By experiment, one obtains for PbSnS2 (Pnma, teallite) a density of 6.4 g/cm³.
Measurements on RaF2 (cubic, 298 K) yield a density of 6.7 g/cm³.
By experiment, one obtains for RbFe(SO4)2(H2O)12 (alum) a density of 1.92 g/cm³.
Measurements on Ho2O3 yield a density of 8.41 g/cm³.
By experiment, one obtains for CoCO3 (cobalticalcite) a density of 4.2159 g/cm³.
By experiment, one obtains for CrCl2 (orthorhombic) a density of 2.878 g/cm³.
Measurements on MgO (periclase, 298 K) yield a density of 3.58 g/cm³.
Measurements on ReF6 (cubic, crystalline solid) yield a density of 4.06 g/cm³.
Measurements on Cu (close packed cubic) yield a density of 8.92 g/cm³.
By experiment, one obtains for PbFe4O7 (plumboferrite) a density of 6.07 g/cm³.
Measurements on CaAl2Si2O8 (anorthite, natural mineral, given as specific gravity) yield a density of 2.76 g/cm³.
By experiment, one obtains for Ta4AlC3 (α, 413 MAX phase, theoretical density from lattice parameters) a density of 12.92 g/cm³.
By experiment, one obtains for ThIn3 (Pm-3m, powder, L12, 298 K) a density of 9.25 g/cm³.
By experiment, one obtains for V (extrapolated to 0 K, 0 K) a density of 6.051 g/cm³.
Measurements on Cs (bcc, 298 K) yield a density of 1.87 g/cm³.
Measurements on Fe (Im-3m, α, bcc, 293 K) yield a density of 7.866 g/cm³.